Laboratory data

Experiment gives W (bcc, heat of sublimation) a cohesive energy of 200 kcal/mol.
Experiment gives Pt (Fm-3m, A1, heat of sublimation at 298 K, 298 K) a cohesive energy of 135 kcal/mol.
Experiment gives Mo (sublimation enthalpy at room temperature, 298 K) a cohesive energy of 147.4 kcal/mol.
Experiment gives Pr (heat of vaporization to atoms) a cohesive energy of 87 kcal/mol.
Experiments find that Na (enthalpy of atomisation at 298 K, 298.15 K) has a cohesive energy of 25.755 kcal/mol.
Experiment gives Mg (atomization enthalpy at 298.15 K, 298.15 K) a cohesive energy of 35.6 kcal/mol.
Experiment gives U (enthalpy of atomisation at 298 K, 298.15 K) a cohesive energy of 127 kcal/mol.
Experiment gives Pd (atomization enthalpy at 298 K, 298 K) a cohesive energy of 90 kcal/mol.
Experiments find that Th (enthalpy of vaporization at 298 K, 298 K) has a cohesive energy of 142.7 kcal/mol.
Experiments find that Li (enthalpy of formation of gaseous atoms, 298 K) has a cohesive energy of 38.44 kcal/mol.
Experiments find that Cd (heat of sublimation at 0 K, 0 K) has a cohesive energy of 27.1 kcal/mol.
Experiments find that La (hexagonal, atomization enthalpy at 298 K, 298 K) has a cohesive energy of 102 kcal/mol.
Experiments find that Rb (Im-3m, bcc, atomization enthalpy at 298 K, 298 K) has a cohesive energy of 20 kcal/mol.
Experiment gives La (heat of vaporization at 0 K, 0 K) a cohesive energy of 103.1 kcal/mol.
Experiment gives Cr (298 K) a cohesive energy of 95 kcal/mol.
Experiment gives Sc (298 K) a cohesive energy of 93 kcal/mol.
Experiment gives Os (heat of formation of gaseous atoms) a cohesive energy of 187 kcal/mol.
Experiment gives Ca (heat of atomization at 25 C, 298 K) a cohesive energy of 46.04 kcal/mol.
Experiments find that LiH has a cohesive energy of 112.1 kcal/mol.
Experiment gives SmS a cohesive energy of 217.9 kcal/mol.
Experiments find that Te (heat of atomization) has a cohesive energy of 46.7 kcal/mol.
Experiment gives Al (enthalpy of sublimation at 298 K, 298 K) a cohesive energy of 78 kcal/mol.
Experiment gives Ge (α (cubic), enthalpy of atomization, 298 K) a cohesive energy of 90 kcal/mol.
Experiments find that Li2O (atomization energy per formula unit) has a cohesive energy of 279.5 kcal/mol.